Reported measurements

KCl (cubic, specific gravity) by measurement -> density 1.984 g/cm³
Fe (whisker) by measurement -> density 7.83 g/cm³
CoAsS (P213, cobaltite) by measurement -> density 6.4 g/cm³
NiSO4(H2O)6 (tetragonal, 298 K) by measurement -> density 2.07 g/cm³
SrTiO3 (perovskite) by measurement -> density 5.117 g/cm³
Na4Sn2Ge4O12(OH)4 (P-1) by measurement -> density 4.24 g/cm³
ThP (cubic) by measurement -> density 8.81 g/cm³
Cu (polycrystal, wire, 298 K) by measurement -> density 8.9 g/cm³
Sb2S3 (stibnite, average for natural mineral samples) by measurement -> density 4.6 g/cm³
BiFeO3 (film, rhombohedral, X-ray density) by measurement -> density 8.33 g/cm³
SiO2 (low quartz, trigonal) by measurement -> density 2.6484 g/cm³
TlSb5S8 (Pc, directly measured density) by measurement -> density 5.07 g/cm³
K6HgSe4 (hexagonal, directly measured density) by measurement -> density 3.4 g/cm³
Pu (239Pu isotope) by measurement -> density 19.7 g/cm³
Ag2SO4 (298 K) by measurement -> density 5.46 g/cm³
SnCl2(H2O)2 (specific gravity, 297.15 K) by measurement -> density 2.634 g/cm³